Experimental results

composition	resistivity (experimental) [μΩ cm]
Mo (film, bcc, actual value of production-line electrode film)	11.5
Pt0.899Ir0.101 (10 wt% Ir alloy)	24
Os (P63/mmc, A3 (hcp), 293 K)	9.49
Ca70Al29.9Au0.1 (amorphous, metallic glass)	297